Laboratory data

| composition | melting point [K], measured |
|---|---|
| InCl2 | 509 |
| Mg2SiO4 | 2140 |
| Ta2N (hexagonal, uncertain owing to nitrogen loss) | 3223 |
| Ra | 978 |
| ReOF4 | 381.15 |
| B2O3 | 748 |
| CrSi (incongruent (peritectic)) | 1730 |
| Ti (Im-3m, bcc) | 1933 |
| NbC (congruent maximum, at carbon fraction 0.46) | 3770 |
| Xe (solid) | 160 |
| Te | 723.2 |
| UO2 (recommended from 14 experimental studies) | 3120 |
| TeF4 | 402.15 |
| Au (fcc) | 1333 |
| SO2 | 197.6 |
| InP | 1335 |
| ZnIn2Se4 (I-4, melting or solidus temperature) | 1250 |
| Ba(ClO4)2 | 778.15 |
| CdSnP2 | 843 |
| AgI (I) | 831 |
| Gd2O3 | 2605 |
| CdSe (P63mc, wurtzite) | 1537 |
| V | 2185 |
| S (rhombic) | 386 |